Values from experiment

- SmCo3.29Mn8.71 (I4/mmm, ThMn12 type): unit cell (experimental) a = 8.61 Å, c = 4.85 Å
- Al4Si2N4O4 (β): unit cell (experimental) a = 7.72 Å
- KSb3O5: unit cell (experimental) a = 7.5 Å, b = 13.95 Å, c = 7.86 Å
- Y3Fe5O12 (Ia-3d, garnet): unit cell (experimental) a = 12.35 Å
- Ti2AlN (hexagonal H phase, 673 K): unit cell (experimental) a = 3 Å, c = 13.65 Å
- TaS2 (P63mc, β, C27 type): unit cell (experimental) a = 3.32 Å
- HfSe2 (P-3m1, CdI2 type): unit cell (experimental) c = 6.14 Å
- HgAl2Te4 (defect chalcopyrite or defect stannite, 298 K): unit cell (experimental) a = 5.99 Å, c = 12 Å